The bandgap of Tl2SiS3 is around 2.6 eV.

AgTlS2's bandgap is 1.1 eV.

E_g(TlGaS2) = 2.45 eV.

PtTl2 is metallic, so its bandgap is 0 eV.

For Tl4SiS4, the bandgap is approximately 2.2 eV.

LaTl3 is metallic, so its bandgap is 0 eV.